Experimental results

formula, source, elastic constant C13 [GPa]
TeO2 (tetragonal), experimental, 22
"Mg (P63/mmc, hcp, 298 K)", experimental, 20.8
Tb (300 K), experimental, 21.79
"Dy (P63/mmc, α, hcp, adiabatic, 298 K)", experimental, 22.33
"LiIO3 (α, hexagonal)", experimental, 20.8
"Na2SO4 (thenardite, 298 K)", experimental, 25.6
CdS (hexagonal), experimental, 51
"Mg0.845Fe0.155SiO3 (bronzite (orthopyroxene), 84.5 percent MgSiO3)", experimental, 57
BaMgF4 (293 K), experimental, 63.7
"Mg0.94Fe0.06SiO3 (orthorhombic pyroxene, 298 K)", experimental, 49.8
"SiO2 (α-quartz, adiabatic, constant electric field, 298 K)", experimental, 11.91
LiNbO3 (293 K), experimental, 75